Measurements on Mn(ClO4)2(H2O)6 (hexagonal) yield a density of 2.1 g/cm³.